Laboratory data

Measurements on Bi0.5Na0.5Ti0.99Mn0.01O3 (film, perovskite, sol-gel film on LaNiO3/Si, 1200 nm thick) yield a breakdown field of 2310 kV/cm.
Measurements on Al2O3 (ceramic, 99% alumina) yield a breakdown field of 150 kV/cm.
Measurements on (Pb0.98La0.02)(Zr0.55Sn0.45)0.995O3 (ceramic, made by rolling process) yield a breakdown field of 400 kV/cm.
Measurements on Al0.5Ga0.5As yield a breakdown field of 500 kV/cm.
Measurements on Si (high resistivity) yield a breakdown field of 300 kV/cm.
By experiment, one obtains for PbHfO3 (film) a breakdown field of 1300 kV/cm.
Measurements on Al2O3 (R-3c, ceramic, α, 60 Hz AC rms, 0.63 cm thick, 99.9% pure, grain size 1-6 um) yield a breakdown field of 94 kV/cm.